As measured, NaCl (298 K) is found to have a Grüneisen parameter of 1.61.
Fe (from thermal expansion, compressibility and heat capacity) was studied experimentally, and its Grüneisen parameter equals 1.71.
Al2O3 (R-3c, polycrystal, α, approximate, 1000 K) was studied experimentally, and its Grüneisen parameter equals 1.35.
As measured, MgO (thermodynamic, from αK_T/ρC_V) is found to have a Grüneisen parameter of 1.39.